Experimental results

[experimental] Nb4AlC3 (413 MAX phase): shear modulus = 127 GPa
[experimental] Pd (polycrystal, 293 K): shear modulus = 44.8 GPa
[experimental] Fe: shear modulus = 85 GPa
[experimental] W (298 K): shear modulus = 157.3 GPa
[experimental] Ag (isotropic average from single-crystal constants, 298 K): shear modulus = 29.2 GPa
[experimental] RbCl (polycrystal, cubic, 293 K): shear modulus = 7.5 GPa
[experimental] LiF (single-crystal shear modulus): shear modulus = 53 GPa
[experimental] MgCaSrYbZn (amorphous): shear modulus = 8.89 GPa
[experimental] Te (A8): shear modulus = 16.7 GPa
[experimental] Al (120 K): shear modulus = 28.6 GPa
[experimental] Sb (R-3m, α-As type): shear modulus = 20.6 GPa
[experimental] Pt (Fm-3m, fcc): shear modulus = 63.7 GPa
[experimental] Mg2SiO4 (wadsleyite (β), hydrous, 0.73 wt% H2O; finite-strain fit to zero pressure, 300 K): shear modulus = 101.6 GPa
[experimental] Ti (annealed, 298 K): shear modulus = 45 GPa
[experimental] Rh (Fm-3m, fcc): shear modulus = 150 GPa
[experimental] Pd (Fm-3m, fcc): shear modulus = 46.1 GPa
[experimental] Ce (fcc): shear modulus = 12 GPa
[experimental] W (Im-3m, bcc): shear modulus = 156 GPa
[experimental] MgAl2O4 (Fd-3m, spinel, from single-crystal constants, sqrt(c44(c11-c12)/2), 300 K): shear modulus = 99.2 GPa
[experimental] Pb: shear modulus = 5.4 GPa
[experimental] Al: shear modulus = 27.8 GPa
[experimental] Au (polycrystal, 298 K): shear modulus = 27.65 GPa
[experimental] Fe (polycrystal, average value): shear modulus = 80.41 GPa
[experimental] Eu: shear modulus = 7.9 GPa